[measured] PbMoO4 (mean index): refractive index = 2.303
[measured] BaF2 (at 4000 nm): refractive index = 1.4556
[measured] LiB3O5 (at 589 nm, middle principal value): refractive index = 1.6023
[measured] MnBe(PO4)(OH) (P21/c, at 589 nm, väyrynenite, greatest principal value): refractive index = 1.667
[measured] K3.676Na0.286Ca0.099Al4.254Fe0.014Si11.759O32 (at 589 nm, orthoclase, natural mineral, greatest principal value): refractive index = 1.5236
[measured] (NH4)2GeF6 (at 589 nm, hexagonal, in the basal plane): refractive index = 1.428
[measured] AlAs (F-43m, zincblende, 298 K): refractive index = 3.2
[measured] Na2HPO4(H2O)12 (at 671 nm, greatest principal value): refractive index = 1.4341